Laboratory data

formula, source, standard entropy [cal/(mol K)]
NaPb (298 K), experimental, 24
"CaSiO3 (wollastonite (β), 298 K)", experimental, 20
"PbO (Pbcm, massicot (yellow), 298.15 K)", experimental, 16
Lu (298.15 K), experimental, 12
HfC0.968 (298.15 K), experimental, 9.4
"Mg3Sb2 (α, 298 K)", experimental, 31